By experiment, one obtains for SnSe (80 K) a Debye temperature of 210 K.

By experiment, one obtains for TiH1.8 (Ti-site Debye temperature only, calibrated against Ti metal at 420 K) a Debye temperature of 420 K.